Measured properties

| composition | gap (negative if inverted) [meV], experimental |
|---|---|
| HgSe (10 K) | -260 |